Values from experiment

Experiments find that Ti3AlC2 (312 MAX phase, calorimetric) has a Debye temperature of 765 K.